formula	Pockels coefficient (lab-measured) [pm/V]
LiNbO3 (at 633 nm, r51, unclamped (low frequency))	32.6
Bi12SiO20 (at 870 nm, cubic, r41)	4.35
KH2PO4 (at 3391.3 nm, r63, unclamped, 298 K)	-9.7
CdS (at 630 nm, 6mm, r33, clamped)	2.4
SrB4O7 (at 633 nm, r51 (printed r131), 295 K)	0.22
(NH4)2Mn2(SO4)3 (at 546 nm, langbeinite, r41)	0.53
SiO2 (at 500 nm, quartz, r11, unclamped (low frequency))	-0.47
LiNbO3 (R3c, at 633 nm, r31 (r13), unclamped, congruent composition)	10
KH2PO4 (r63, clamped)	8.8
LiNbO3 (r13, congruent composition)	10
Ba2NaNb5O15 (r51, unclamped)	90
CdSe (hexagonal, r33, clamped)	4.3
LiTaO3 (at 633 nm, r51, high frequency (radio frequency or higher))	20
KNbO3 (r42, low frequency, unclamped)	380
NH4H2PO4 (at 556 nm, component printed as r3, 295 K)	8.5
ZnO (P63mc, at 630 nm, wurtzite, r13, clamped, magnitude, sign opposite to r33)	1.4
Ba2NaNb5O15 (at 633 nm, r42, unclamped)	92
Ag3AsS3 (at 633 nm, r22, high frequency, clamped)	1.1
LiNbO3 (at 633 nm, r33, clamped, at 50-86 MHz, single domain)	30.8
CdGeP2 (I-42d, at 3390 nm, chalcopyrite, r63, 300 K)	3.2
GaP (r41)	1.07
Ba0.8Na0.4Nb2O6 (at 633 nm, orthorhombic (mm2), r33, unclamped)	62
KH2PO4 (r41, unclamped (low frequency), 298 K)	8.6
LiTaO3 (at 633 nm, r33, congruent composition)	30.5
NH4H2PO4 (r63, clamped, sign not determined)	5.5
PbTiO3 (at 633 nm, r13, clamped)	13.8
LiNbO3 (at 3390 nm, trigonal 3m, r13, clamped)	6.5
CuGaS2 (I-42d, at 3390 nm, chalcopyrite, r41, clamped)	1.1
KNbO3 (orthorhombic mm2, r13)	28
GaP	0.97
ZnTe (at 690 nm, r41)	3.97
BaTiO3 (r42, clamped)	840